[lab-measured] Co (polycrystal, paramagnetic region, for Co, 1465 to 1570 K): diffusion prefactor D0 = 0.17 cm²/s
[lab-measured] Ag2O (for Ag, 293 to 433 K): diffusion prefactor D0 = 5.4e-08 cm²/s
[lab-measured] Ge (for In, 783 to 1153 K): diffusion prefactor D0 = 10 cm²/s
[lab-measured] NaCl (for Na, 833 to 1053 K): diffusion prefactor D0 = 0.6 cm²/s
[lab-measured] InSb (for Ag, 713 to 783 K): diffusion prefactor D0 = 1e-07 cm²/s
[lab-measured] InSb (for Cd, 715 to 792 K): diffusion prefactor D0 = 1.23e-09 cm²/s
[lab-measured] Co93Cr7 (polycrystal, for Co, 1373 to 1623 K): diffusion prefactor D0 = 56.3 cm²/s
[lab-measured] Ti (polycrystal, β, second term (A2) of two-exponential fit, for Cr, 1243 to 1923 K): diffusion prefactor D0 = 0.005 cm²/s
[lab-measured] MgO (polycrystal, tracer, sintered, pO2 40 torr, for O, 1323 to 1711 K): diffusion prefactor D0 = 4.5e-07 cm²/s
[lab-measured] Sn (for Cd, along [100], 460 to 500 K): diffusion prefactor D0 = 120 cm²/s
[lab-measured] Zr0.85Ca0.15O1.85 (for Ca): diffusion prefactor D0 = 0.44 cm²/s
[lab-measured] Fe (Im-3m, polycrystal, α, for Co, 911 to 1041 K): diffusion prefactor D0 = 7.19 cm²/s